Values from experiment

| composition | superconducting temperature [K], measured |
|---|---|
| CaTl3 (Pm-3m, L1_2) | 2.04 |
| C (diamond, heavily boron-doped, bulk) | 4 |
| LaFeAsO0.7 (zero field) | 28 |
| SiZr3 (P42/n, tP32 (Ti3P type)) | 0.5 |
| YBa2Cu3O7 (123 structure) | 93 |
| MgB2 (P6/mmm, polycrystal, resistive onset, zero field; end-point 38 K) | 39 |
| Zn (hcp) | 0.825 |
| Th (natural isotopic composition) | 1.37 |
| Zr70Ru30 (amorphous) | 3.7 |
| YBa2Cu3O7 (Y-123, optimum value) | 92 |
| SrTiO3 (1e+20 carriers per cm³, carrier density approximate) | 0.47 |
| Bi (film, vapor-quenched onto substrate below 10 K) | 6 |
| MoN (film, non-equilibrium phase) | 14 |
| Th (fcc) | 1.37 |
| TaC (Fm-3m, NaCl structure, approximate) | 10 |
| TlBa2Ca2Cu3O9 (approximate) | 120 |